| formula | Curie-Weiss temperature [K], measured |
|---|---|
| CrS | -528 |
| Na2CoCrF7 | -40 |
| HoTiO3 (along c) | -41 |
| Ce3Al | -24 |
| NaV3(OH)6(SO4)2 (R-3m) | 53 |
| YbCoGaO4 (R-3m, along c) | -33 |
| GdSi2 (distorted α-ThSi2 type) | -58 |
| NiF2 | -115 |
| UN (modified Curie-Weiss fit with constant term, 100-1000 K) | -247 |
| CuClLa(Nb0.2Ta0.8)2O7 (P4/mmm) | -2.5 |
| CuCl2(H2O)2 | -5 |
| KCrO2 | -160 |
| DySb | -4 |
| Cs2NaNdCl6 (fit 2.4-15 K) | 0.76 |
| TbNiSi3 | -5 |
| DyPt2Si2 | 37 |
| La0.8Ca0.2MnO3 (Curie-Weiss fit at 1610 Oe) | 171 |
| Bi1.721Fe1.056Nb1.134O7 (Fd-3m, pyrochlore, Curie-Weiss behaviour above 150 K) | -233 |
| Ce3PtIn11 (P4/mmm, along c) | -42 |
| GdPd2Si2 | -46 |
| CoO (NaCl type) | -330 |
| (NH4)Fe3(SO4)2(OH)6 (R-3m, jarosite) | -812 |
| PuH2 (Fm-3m, CaF2 type) | 5 |
| CoBr2(H2O)2 (C2/m) | 0 |